Experimental results

TiSi (oP8) | lab-measured | unit cell a = 3.62 Å, b = 6.49 Å, c = 4.97 Å
La(Mg0.5Ti0.5)O3 (Pm-3m, perovskite) | lab-measured | unit cell a = 3.93 Å